composition & method & Young's modulus [GPa] \\
\hline
Cu (polycrystal, commercial purity C11000, 478 K) & experiment & 103 \\
Cr (whiskers, along whisker axis) & experiment & 241 \\
Si (film, polysilicon, polycrystalline film) & experiment & 169 \\
BN (polycrystal, hexagonal, pyrolytic, parallel to deposition surface, along a, 298 K) & experiment & 29.6 \\
MgO (ceramic, density 3.506 g/cm3, 298 K) & experiment & 294.7 \\
Ni (fcc) & experiment & 225 \\
In (298 K) & experiment & 10.5 \\
SiC (ceramic, hot-pressed, 3.15-3.17 g/cm3) & experiment & 400 \\